Cs4PbBr6 (incongruent) by measurement -> melting point 490 °C
Ca12Al14O33 (C12A7 cage structure) by measurement -> melting point 1415 °C
Ir (Fm-3m, fcc) by measurement -> melting point 2443 °C
Ca4Al6O12SO4 (Pcc2, ye'elimite, approximate) by measurement -> melting point 1600 °C
W (bcc) by measurement -> melting point 3410 °C
HClO4(H2O)2 (solid) by measurement -> melting point -20.65 °C
Sm2O3 by measurement -> melting point 2270 °C
Zn(NO3)2(H2O)6 by measurement -> melting point 36.2 °C
As2Se3 (approximate, melting after crystallization of amorphous material) by measurement -> melting point 360 °C
Rb by measurement -> melting point 38.7 °C
TaC by measurement -> melting point 3870 °C
FeO (nonstoichiometric Fe1-xO) by measurement -> melting point 1374 °C